| formula | unit cell, lab-measured |
|---|---|
| Xe (Fm-3m, fcc) | a = 6.24 Å |
| KAlSi3O8 (powder, high-temperature monoclinic alkali feldspar, synthetic) | a = 8.62 Å, b = 13.03 Å, c = 7.18 Å |
| SrSO4 (barite type (celestine), Pnma setting) | a = 8.38 Å, b = 5.35 Å, c = 6.87 Å |
| Ta63Te37 (dodecagonal quasicrystal, period along the twelvefold axis) | c = 20.7 Å |
| Ge3Bi2Te6 (trigonal) | a = 4.27 Å |
| Au0.831Ag0.169 | a = 4.07 Å |
| TiCo2 (Fd-3m, C15) | a = 6.73 Å |
| NH4AlF4 (I4/mcm) | a = 5.08 Å, c = 12.71 Å |